Values from experiment

[measured] GaAs (F-43m, at 694 nm, zincblende, d14): second-harmonic coefficient = 256.5 pm/V
[measured] Ba2NaNb5O15 (d31): second-harmonic coefficient = -13.2 pm/V
[measured] KH2AsO4 (at 690 nm, d25): second-harmonic coefficient = 0.52 pm/V
[measured] LiNbO3 (at 1064 nm, trigonal, d33, 5% Mg-doped): second-harmonic coefficient = 25 pm/V